Q: What thermal conductivity has been measured for Sn0.8Sb0.2Se (polycrystal, total, nanostructured arc-melted pellet, 675 K)?
A: 0.4 W/(m K).

Q: What thermal conductivity has been measured for Cu2Se (approximate minimum near the alpha-beta phase transition, 400 K)?
A: 0.2 W/(m K).

Task: give the experimental result for Cd (P63/mmc, hcp, 293 K).
Answer: thermal conductivity 92 W/(m K)

Task: give the experimental result for HfC (cubic).
Answer: thermal conductivity 29 W/(m K)

Q: What thermal conductivity has been measured for Al2O3 (ceramic, commercial substrate ceramic)?
A: 29 W/(m K).

Task: give the experimental result for BeO (ceramic, density 2.8 g/cm3, approximate, 2073 K).
Answer: thermal conductivity 15 W/(m K)

Q: What thermal conductivity has been measured for B (R-3m, β-B)?
A: 27 W/(m K).

Task: give the experimental result for Ru2Si3 (lattice part, 300 K).
Answer: thermal conductivity 4 W/(m K)

Task: give the experimental result for Bi.
Answer: thermal conductivity 8.8 W/(m K)

Q: What thermal conductivity has been measured for La(Fe0.88Si0.12)13H1.0 (298 K)?
A: 9.8 W/(m K).

Q: What thermal conductivity has been measured for U (Cmcm, α, 600 K)?
A: 32 W/(m K).

Task: give the experimental result for Re (polycrystal, hcp, 300 K).
Answer: thermal conductivity 49 W/(m K)